formula	transverse speed of sound (measured) [km/s]
SiO2 (stishovite, isotropic average from elastic moduli, 298 K)	7.36
GaSb (zincblende, along [001], 300 K)	2.77
MgO(Al2O3)3.5 (spinel, along [111], 293 K)	5.3
Mg0.8Fe0.2SiO3 (pyroxene)	4.73
Mg0.85Fe0.15SiO3 (pyroxene)	4.76
Na0.76Ca0.24Al1.24Si2.76O8 (plagioclase, displacement along [001], along [100])	3.35
Nb (polycrystal, 293 K)	2.1
Al2SiO5 (Pnma, sillimanite, Voigt average of single-crystal stiffnesses)	5.417
LiF (Fm-3m, rock salt, adiabatic, Hill average from single-crystal constants, 297 K)	4.285
KI (along [111], 293 K)	1.68
FeCO3 (siderite)	3.59
Zr0.92Y0.16O2.08 (Fm-3m, fluorite, Hill average of single-crystal elastic constants, 273 K)	3.756
Al2SiO5 (Pnnm, andalusite, Hill average from single-crystal elastic constants, 298 K)	5.611
BaSO4 (Pnma, barite)	2.22
TiO2 (P42/mnm, rutile, polarised along [001], along [110], 293 K)	5.389
CsCl (Pm-3m, polycrystal, CsCl structure, derived from elastic constants and density, VRH average)	1.585
Mg2.16Fe0.51Ca0.33Al2Si3O12 (Ia-3d, garnet, displacement [1-10], along [110])	4.9
InAs (along [100], 293 K)	2.64
SiO2 (quartz, fast transverse mode T1, along 45 deg to x and y axes, 298 K)	4.72
NaCl (halite)	2.5
MgFeSiO4 (Pnma, polycrystal, olivine structure, bulk density 3.732 g/cm3)	4.18
MgBaF4 (orthorhombic, Hill average of single-crystal constants, 293 K)	2.704
Na0.88Ca0.12Al1.12Si2.88O8 (albite)	3.6
Zr	2.22